Se (at 1150 nm, trigonal, class 32, along c) was studied experimentally, and its refractive index equals 3.573.
As measured, SiO2 (quartz, visible light, exact wavelength uncertain, in the basal plane) is found to have a refractive index of 1.544.
BaSi2Al2O8 (at 589 nm, celsian, least principal value) was studied experimentally, and its refractive index equals 1.587.
SiO2 (at 589 nm, β-quartz, high-temperature phase, along c) was studied experimentally, and its refractive index equals 1.54.
Al(OH)3 (at 589 nm, nordstrandite, middle principal value) was studied experimentally, and its refractive index equals 1.583.
MnSiO3 (at 589 nm, rhodonite, natural mineral, Honshu, may contain Ca, greatest principal value) was studied experimentally, and its refractive index equals 1.739.
Cs2Mn(SO4)2(H2O)6 (at 656 nm, least principal value) was studied experimentally, and its refractive index equals 1.4922.
As measured, Si (at 10000 nm, 293 K) is found to have a refractive index of 3.417.
ZnTe (film, at 1e+06 nm) was studied experimentally, and its refractive index equals 3.15.
As measured, Mg (film, at 589.3 nm, cathodically sputtered) is found to have a refractive index of 0.4.
CaCO3 (Pnma, at 587.57 nm, aragonite, least principal value, 593 K) was studied experimentally, and its refractive index equals 1.5263.
HIO3 (at 633 nm, α) was studied experimentally, and its refractive index equals 1.986.